Measurements on NpAsS (P4/nmm, ZrSiS type) yield a unit cell of a = 3.883 Å, c = 8.344 Å.

Measurements on Nd0.9Na1.3Al23O36.5 (P-6m2) yield a unit cell of a = 5.57 Å, c = 22.257 Å.